Laboratory data

composition & method & unit cell \\
\hline
CdCl2 (pure bulk compound, hexagonal cell) & experiment & a = 3.85 Å \\
Na2K3Ca10Al15(PO4)21(OH)7(H2O)26 (englishite) & experiment & a = 38.43 Å, b = 11.86 Å, c = 20.67 Å \\
PbZrO3 (orthorhombic) & experiment & a = 5.87 Å, b = 11.74 Å, c = 8.2 Å \\
NbC0.70 (Fm-3m, B1 (NaCl)) & experiment & a = 4.425 Å \\
Ca9Y(P0.8V0.2O4)7 (R-3c, powder, whitlockite-type) & experiment & a = 10.523 Å, c = 37.374 Å \\
La2CuO4 (orthorhombic, distorted K2NiF4 type, reported as Abma, a < b) & experiment & c = 13.17 Å \\
Ac2S3 (I-43d, Th3P4 type) & experiment & a = 8.99 Å \\
MgAl2O4 & experiment & a = 8.08 Å \\
RuSr2Gd1.4Ce0.6Cu2O10 (I4/mmm, polycrystal, Ru-1222, oxygen-deficient O10-δ, nominal Ce content) & experiment & c = 28.57 Å \\
In2Se3 (α) & experiment & c = 19.24 Å \\
C (graphite (hexagonal)) & experiment & a = 2.462 Å \\
Cu1.5Mn1.5O4 (Fd-3m, spinel) & experiment & a = 8.28 Å \\
MgSc (Pm-3m, CsCl type, stoichiometric composition) & experiment & a = 3.597 Å \\
Na3AlP2 (orthorhombic) & experiment & a = 13.176 Å, b = 6.764 Å, c = 6.065 Å \\
BeSiN2 (wurtzite superstructure (oP16)) & experiment & a = 4.977 Å, b = 5.747 Å, c = 4.674 Å \\
K2Al2Ti6O16 (I4/m, hollandite type, high-pressure phase) & experiment & a = 10.04 Å, c = 2.94 Å \\
Ca2Fe2O5 (srebrodolskite) & experiment & a = 5.42 Å, b = 14.752 Å, c = 5.594 Å \\
SmCoO3 (orthorhombic) & experiment & a = 5.289 Å, b = 5.354 Å, c = 7.541 Å \\
GdH2 (fcc) & experiment & a = 5.303 Å \\
NaBi(MoO4)2 (I-4, scheelite-type) & experiment & a = 5.267 Å, c = 11.565 Å \\
NiAl2O4 (Fd-3m, powder, spinel) & experiment & a = 8.033 Å \\
Bi2Sr2CaCu2O8 (polycrystal, Bi-2212) & experiment & a = 5.403 Å, b = 5.409 Å, c = 30.84 Å \\
Al5Os (decagonal quasicrystal, period along tenfold axis, rounded, along c) & experiment & c = 16 Å \\
CsCuCrF6 (powder, cubic) & experiment & a = 10.32 Å \\
Pb(Zn0.0667Nb0.1333Zr0.4Ti0.4)O3 (ceramic, tetragonal perovskite, 0.3 mol% Fe doped, coexisting rhombohedral phase) & experiment & a = 4.066 Å, c = 4.096 Å \\
Ag2F (P-3m1, CdI2 type (C6)) & experiment & a = 2.99 Å, c = 5.71 Å \\
BiVO4 (powder, monoclinic scheelite, calcined at 700 C, minor tetragonal phase present) & experiment & a = 5.162 Å, b = 11.719 Å, c = 5.137 Å \\
Ru5Si3 (Rh5Ge3 type) & experiment & a = 5.246 Å, b = 9.815 Å, c = 4.023 Å \\
Ni5Cd21 (gamma-brass type) & experiment & a = 9.781 Å \\
CrNbSi (P-62m, Fe2P type) & experiment & a = 6.597 Å, c = 3.354 Å \\
GeBi2Te4 (trigonal) & experiment & c = 41.293 Å \\
Pt3Sn (cP4) & experiment & a = 3.99 Å \\